Measurements on CdSiO3 (298 K) yield a formation enthalpy of -1189 kJ/mol.